Experimental results

[measured] SiO2 (quartz, peak value just below the low-high quartz transition, in the basal plane, 840 K): linear thermal expansion coefficient = 40 10⁻⁶/K
[measured] S: linear thermal expansion coefficient = 56.5 10⁻⁶/K